Laboratory data

Q: What Young's modulus has been measured for Ga2O3 (C2/m, β, Voigt average from measured single-crystal stiffnesses)?
A: 228 GPa.

Task: give the experimental result for Ag (cold worked).
Answer: Young's modulus 76 GPa

Task: give the experimental result for Co58Ta7B35 (amorphous).
Answer: Young's modulus 241 GPa

Task: give the experimental result for Pb (fcc).
Answer: Young's modulus 21 GPa

Task: give the experimental result for Al2O3 (ceramic, 5% porosity).
Answer: Young's modulus 369 GPa

Task: give the experimental result for Cs (bcc, 298 K).
Answer: Young's modulus 1.7 GPa

Task: give the experimental result for SiO2 (amorphous, fused silica, 298 K).
Answer: Young's modulus 69 GPa

Q: What Young's modulus has been measured for Ti0.8619Cr0.1381 (Im-3m, polycrystal, β (bcc), VRH average of measured single-crystal constants, brine quenched, 298 K)?
A: 91 GPa.

Q: What Young's modulus has been measured for Re?
A: 461 GPa.

Q: What Young's modulus has been measured for BN (ceramic, hexagonal, hot-pressed, perpendicular to pressing, 298 K)?
A: 34 GPa.

Task: give the experimental result for Ti (commercial titanium).
Answer: Young's modulus 103 GPa

Task: give the experimental result for SiC (ceramic, sintered).
Answer: Young's modulus 467 GPa